Experimental results

[experimental] Si (n-type; average where reported values spread, with W, 300 K): Schottky barrier for electrons = 0.66 eV